Laboratory data

composition & method & magnetic order \\
\hline
FeRh (atomically ordered) & experiment & antiferromagnetic \\
Ca3Mn2Ge3O12 (garnet) & experiment & antiferromagnetic \\
PbFe12O19 (P63/mmc, magnetoplumbite, along c, 298 K) & experiment & ferrimagnetic \\
MnWO4 (monoclinic) & experiment & antiferromagnetic \\
K2Fe4Se5 (I4/m, iron-vacancy-ordered phase) & experiment & antiferromagnetic \\
YMnO3 (hexagonal, 6 K) & experiment & antiferromagnetic \\
CsMnF3 (P63/mmc, slightly noncollinear sublattices, weak ferromagnetism) & experiment & antiferromagnetic \\
CuF2(H2O)2 (C2/m) & experiment & antiferromagnetic \\
KFeCl3 (KCdCl3 type) & experiment & antiferromagnetic \\
CsMnBr3(H2O)2 (orthorhombic) & experiment & antiferromagnetic \\
EuTiO3 (cubic) & experiment & antiferromagnetic \\
DyFe2Si2 & experiment & antiferromagnetic \\